| composition | density [g/cm³], experimental |
|---|---|
| P (crystallized form; specific gravity, water at 0 C = 1) | 1.826 |
| Y2Si2O7 | 4.06 |
| Bi12GeO20 (I23, cubic) | 9.231 |
| Er (293 K) | 9.062 |
| PuBr3 (298 K) | 6.75 |
| TiC (fcc) | 4.93 |
| I (initial density of shock-compression sample) | 4.93 |
| Pb0.92La0.08(Zr0.9Ti0.1)0.98O3 (ceramic) | 7.83 |
| SrBe0.75Ge1.25 (P6/mmm, AlB2 type) | 4.58 |
| Co (commercial metal) | 8.8 |
| CaAl2Si4O12(H2O)4 (Cm, laumontite) | 2.3 |
| LiBH4 (Pnma, orthorhombic) | 0.68 |